Values from experiment

In the laboratory, Fe (1020 K) shows a linear thermal expansion coefficient of 16 10⁻⁶/K. In the laboratory, Ir (fcc, 83 to 290 K) shows a linear thermal expansion coefficient of 5.7 10⁻⁶/K.